compound, source, ferroelectric Curie temperature [°C]
K0.5Na0.5NbO3 (doped with 0.5% MnO2), lab-measured, 416
NaNO2, lab-measured, 164
"BaTiO3 (perovskite, approximate)", lab-measured, 130
Pb(Zr0.35Ti0.65)O3 (ceramic), lab-measured, 433.5
LiH3(SeO3)2 (extrapolated to zero pressure from high-pressure data; melts before reaching it), lab-measured, 147
CaBi4Ti4O15, lab-measured, 789
PbTiO3 (perovskite), lab-measured, 480
PbMg0.3Nb0.6Ti0.1O3 (ceramic), lab-measured, 15
"BiFeO3 (film, rhombohedrally distorted perovskite, approximate, epitaxial film)", lab-measured, 830
Tl2Cd2(SO4)3 (cubic phase I to monoclinic phase II), lab-measured, -145
PbTiO3 (approximate; cubic to tetragonal P4mm), lab-measured, 500
Bi4Ti2.93(Zn0.3333Nb0.6667)0.07O12 (ceramic), lab-measured, 657